## CaO (Fm-3m, lime, 298 K)
Measured results
pressure derivative of the bulk modulus: 4.2

## Na
Measured results
pressure derivative of the bulk modulus: 4.1

## InAs (Fm-3m, rock-salt, high-pressure phase, extrapolated to zero pressure)
Measured results
pressure derivative of the bulk modulus: 7.3

## PbBi2S4 (Pnma, galenobismutite)
Measured results
pressure derivative of the bulk modulus: 6.9